Experimental results

formula	optical gap (experimental) [eV]
SrTiO3 (UV-Vis diffuse reflectance)	3.2
TiO2 (I41/amd, film, anatase, indirect allowed transition assumed; sputtered at 20-40% O2; approximate, Tauc plot)	3.3
AgGaGe5Se12 (100 K)	2.4
Cr2O3 (crystalline phase)	3.3
ZnO (film, Al-doped, r.f. magnetron sputtered film)	3.3
WO3 (amorphous, film, sputtered without substrate bias, (alpha h nu)^2 extrapolation, optical transmittance)	2.8
Bi2Ti4O11 (powder, monoclinic, UV-Vis diffuse reflectance)	3.2
Nb3O7Cl (optical absorption, along a)	3.3
AlB12 (α, optical absorption, 300 K)	2.0
C (amorphous, film, diamond-like carbon, laser-ablated from graphite, 308 nm, 3e8 W/cm2)	1.4
ZnO (P63mc, film, wurtzite, direct, doped 2 at.% Ta, sputtered at 275 C, optical absorption)	3.4
CdTe (film, cubic, CdCl2 treated (CCT), undoped, optical absorption, 298 K)	1.5